AlSb (indirect, X minimum, 298 K) was studied experimentally, and its band gap equals 1.61 eV.
ZnO (P63mc, film, wurtzite, Al-doped, Al/Zn = 0.02, sputtered at 5 mTorr Ne, approximate, O K-edge XAS-XES) was studied experimentally, and its band gap equals 3.3 eV.
K2Au2SnS4 was studied experimentally, and its band gap equals 2.78 eV.
CuInGeSe4 (tetragonal) was studied experimentally, and its band gap equals 1.3 eV.
PbTe (Fm-3m, rock-salt, low temperature) was studied experimentally, and its band gap equals 0.19 eV.
As measured, SnO2 (bulk) is found to have a band gap of 3.6 eV.
As measured, CsI (film, direct, Γ8- to Γ6+ interband transition, UV optical absorption, 10 K) is found to have a band gap of 6.4 eV.
InTlSnS4 (hexagonal) was studied experimentally, and its band gap equals 1.8 eV.
Te (electrical (thermal) gap, conductivity versus temperature) was studied experimentally, and its band gap equals 0.33 eV.
As measured, KPbBi3Se6 (hexagonal, n-type) is found to have a band gap of 0.3 eV.
AgGaS2 (298 K) was studied experimentally, and its band gap equals 2.76 eV.
CuGaSe2 (I-42d, chalcopyrite, 298 K) was studied experimentally, and its band gap equals 1.63 eV.
Sm4InSbS9 (tetragonal) was studied experimentally, and its band gap equals 2.13 eV.
As measured, ZnS (P63mc, wurtzite, direct, 4 K) is found to have a band gap of 3.91 eV.
PbS (direct) was studied experimentally, and its band gap equals 0.41 eV.
As measured, CdFe2O4 (n-type) is found to have a band gap of 2.3 eV.
As measured, GaN (F-43m, zinc blende, direct, approximate) is found to have a band gap of 3.3 eV.
BiI3 (trigonal layered, bulk) was studied experimentally, and its band gap equals 1.73 eV.
As measured, ZnSe (F-43m, zincblende, direct, 0 K) is found to have a band gap of 2.8 eV.
As measured, CuIn0.78Ga0.22Se2 is found to have a band gap of 1.17 eV.
As measured, In0.5Ga0.5As0.009P0.991 (polycrystal, 1e+17 carriers per cm³, direct, n-type Te-doped, cathodoluminescence, 300 K) is found to have a band gap of 1.88 eV.
As measured, HgIn2S4 (Fd-3m, spinel, direct, optical, 300 K) is found to have a band gap of 2.0 eV.
PbS (Fm-3m, halite) was studied experimentally, and its band gap equals 0.4 eV.
Ca2Nb2O7 (powder) was studied experimentally, and its band gap equals 4.3 eV.
Cs2TiBr6 (direct) was studied experimentally, and its band gap equals 1.8 eV.
As measured, Si (0 K) is found to have a band gap of 1.17 eV.
As measured, GaAs (bulk, listed as optical band gap) is found to have a band gap of 1.42 eV.
As measured, ZnO (amorphous, film, Al-doped, Al/Zn = 0.05, sputtered at 100 mTorr Ne, approximate, O K-edge XAS-XES) is found to have a band gap of 4.3 eV.
AlN (P63mc, wurtzite, 5 K) was studied experimentally, and its band gap equals 6.28 eV.
InP (F-43m, sphalerite, direct, 298 K) was studied experimentally, and its band gap equals 1.27 eV.
As measured, Cs2PbI2Cl2 (Ruddlesden-Popper, direct) is found to have a band gap of 3.04 eV.
ZnSb was studied experimentally, and its band gap equals 0.49 eV.